Experimental results

In the laboratory, GaAs shows a breakdown field of 0.42 MV/cm.